Experimental results

## CdO (fcc, 298 K)
Measured results
standard entropy: 55 J/(mol K)

## CaZn2 (298 K)
Measured results
standard entropy: 102 J/(mol K)

## SrHfO3 (298 K)
Measured results
standard entropy: 113 J/(mol K)

## S (rhombic, 298.15 K)
Measured results
standard entropy: 32 J/(mol K)